Experimental results

- TiN (120 g load): Knoop hardness (measured) 2100 kgf/mm²
- TlBr (500 g load, along [110]): Knoop hardness (measured) 11.9 kgf/mm²